AlP (F-43m, zinc blende, 298 K) by measurement -> standard entropy 47 J/(mol K)
CuMoO4 by measurement -> standard entropy 148.5 J/(mol K)